Experimental results

Q: What breakdown field has been measured for Bi0.365Na0.275Sr0.315TiO3 (ceramic, 200 um thick bulk-like ceramic)?
A: 200 kV/cm.

Q: What breakdown field has been measured for AgNbO3 (ceramic, grain size about 1.19 um)?
A: 273 kV/cm.

Q: What breakdown field has been measured for Bi1.5Zn0.9Nb1.35Ta0.15O6.9 (film)?
A: 3800 kV/cm.

Q: What breakdown field has been measured for Pb(Zr0.52Ti0.48)0.98Fe0.02O2.99 (film, perovskite, sol-gel film 0.46 um thick, Fe acceptor-doped, some embedded porosity)?
A: 400 kV/cm.

Q: What breakdown field has been measured for Pb(Mg0.3Nb0.6Ti0.1)O3 (film, 1000 nm thick)?
A: 1920 kV/cm.

Task: give the experimental result for BeO (typical substrate material).
Answer: breakdown field 100 kV/cm

Q: What breakdown field has been measured for Bi0.5Na0.5TiO3 (film, at 1 kHz, sol-gel film about 1200 nm thick, 298 K)?
A: 1236 kV/cm.

Task: give the experimental result for BeO (manufacturer's data).
Answer: breakdown field 100 kV/cm

Q: What breakdown field has been measured for Bi0.47Na0.47Ba0.06TiO3 (film, at 1 kHz, sol-gel film about 1200 nm thick, 298 K)?
A: 1238 kV/cm.

Q: What breakdown field has been measured for PbZrO3 (film, perovskite, polycrystalline, 260-270 nm film on Pt/Ti/SiO2/Si, Weibull 63.2%)?
A: 508.7 kV/cm.

Task: give the experimental result for Al2O3 (R-3c, ceramic, corundum, 60 Hz AC rms, 0.02 cm thick, 99.9% pure, 1-6 um grains).
Answer: breakdown field 314.9 kV/cm

Q: What breakdown field has been measured for Ca0.85Sm0.1TiO3 (ceramic, perovskite, A-site vacancies)?
A: 547 kV/cm.

Task: give the experimental result for Na0.92Sr0.08Nb0.92Zr0.08O3 (film, approximate).
Answer: breakdown field 400 kV/cm

Task: give the experimental result for (Bi0.2Na0.2Ba0.2Ca0.2Sr0.2)TiO3 (ceramic, hydrothermally synthesized).
Answer: breakdown field 127 kV/cm

Task: give the experimental result for In0.53Ga0.47As (F-43m, zincblende, undoped, 300 K).
Answer: breakdown field 100 kV/cm

Task: give the experimental result for Bi0.6Ba0.4Fe0.6Ti0.34Zn0.02Ta0.04O3 (ceramic).
Answer: breakdown field 160 kV/cm

Q: What breakdown field has been measured for K0.45Na0.45Bi0.1Mg0.0667Nb0.9333O3 (ceramic, relaxor ferroelectric bulk ceramic)?
A: 300 kV/cm.

Q: What breakdown field has been measured for GaAs (resistivity 10^7 ohm cm)?
A: 350 kV/cm.

Task: give the experimental result for Bi0.5Na0.5Ti0.97Mn0.03O3 (film, perovskite, sol-gel film on LaNiO3/Si).
Answer: breakdown field 2098 kV/cm

Q: What breakdown field has been measured for Na0.375Bi0.375Sr0.25Ti0.99Nb0.01O3 (ceramic, perovskite)?
A: 86 kV/cm.

Q: What breakdown field has been measured for In0.52Al0.48As (field at ionization coefficient 1e4 cm-1, 300 K)?
A: 520 kV/cm.

Q: What breakdown field has been measured for Sr0.995(Na0.5Bi0.5)0.005(Ti0.99Mn0.01)O3 (film)?
A: 5000 kV/cm.

Task: give the experimental result for Al2O3 (film, 100 nm thick).
Answer: breakdown field 16000 kV/cm

Q: What breakdown field has been measured for K0.4Na0.4Sr0.2Nb0.8Ti0.2O3 (ceramic, relaxor ferroelectric bulk ceramic)?
A: 400 kV/cm.